Measured properties

SiO2 (amorphous, optical fibre) | experimental | linear thermal expansion coefficient 0.55 10⁻⁶/K
LuBO3 (pseudovaterite, along a) | experimental | linear thermal expansion coefficient 9 10⁻⁶/K
Mn3Zn0.41Ag0.41N (antiferromagnetic phase, below 220 K) | experimental | linear thermal expansion coefficient 2.31 10⁻⁶/K
Y2.24Gd0.76Fe5O12 (polycrystal, 623 K) | experimental | linear thermal expansion coefficient 11 10⁻⁶/K
Bi (200 K) | experimental | linear thermal expansion coefficient 13.1 10⁻⁶/K
Ba8Si46 (type-I clathrate, 300 K) | experimental | linear thermal expansion coefficient 12 10⁻⁶/K
ZrC0.90 (298 to 1273 K) | experimental | linear thermal expansion coefficient 7.11 10⁻⁶/K
RbI (298 K) | experimental | linear thermal expansion coefficient 43.1 10⁻⁶/K
C (graphite, 1000 K) | experimental | linear thermal expansion coefficient 10.4 10⁻⁶/K
YBa2Cu3O7 (oxygen content 7-x, along b) | experimental | linear thermal expansion coefficient 10 10⁻⁶/K
Al2O3 (R-3c, α, in the basal plane, 293 to 1073 K) | experimental | linear thermal expansion coefficient 7.28 10⁻⁶/K
Al2O3 (ceramic, 99.5% pure, 293 to 1273 K) | experimental | linear thermal expansion coefficient 8.2 10⁻⁶/K
Pu (α, 353 to 393 K) | experimental | linear thermal expansion coefficient 67 10⁻⁶/K
InSb (provisional recommended value, 100 K) | experimental | linear thermal expansion coefficient 2.8 10⁻⁶/K
KBr (20 K) | experimental | linear thermal expansion coefficient 2.18 10⁻⁶/K
Dy2O3 | experimental | linear thermal expansion coefficient 7.74 10⁻⁶/K
Be (along c, 100 K) | experimental | linear thermal expansion coefficient 0.66 10⁻⁶/K
SiO2 (α-quartz, average over axes, approximate, 298 K) | experimental | linear thermal expansion coefficient 12 10⁻⁶/K
Al2O3 (sapphire, along a, 1073 K) | experimental | linear thermal expansion coefficient 7.5 10⁻⁶/K
Be (polycrystal, 1473 K) | experimental | linear thermal expansion coefficient 23.7 10⁻⁶/K
C (graphite, in the basal plane) | experimental | linear thermal expansion coefficient -1 10⁻⁶/K
Al (typical value, 298 K) | experimental | linear thermal expansion coefficient 23.6 10⁻⁶/K
LaCu3Fe3MnO12 (A-site ordered perovskite, mean over negative-expansion range near room temperature) | experimental | linear thermal expansion coefficient -1.1 10⁻⁶/K
SiO2 (quartz, in the basal plane, 298 K) | experimental | linear thermal expansion coefficient 13.71 10⁻⁶/K